By experiment, one obtains for InSb (F-43m, zincblende, direct, 0 K) a band gap of 0.2 eV.

Measurements on GaN (approximate value, 298 K) yield a band gap of 3.4 eV.

Measurements on In2O3 yield a band gap of 3.1 eV.

Measurements on Ga2O3 yield a band gap of 4.8 eV.